Reported measurements

Experiment gives Ag (ITS-90 fixed point) a melting point of 1234.9 K.
Experiments find that Tl2SnTe5 (incongruent, approximate) has a melting point of 560 K.
Experiment gives Ga2Te3 (maximum melting temperature) a melting point of 1083 K.
Experiments find that As2S3 (monoclinic) has a melting point of 585 K.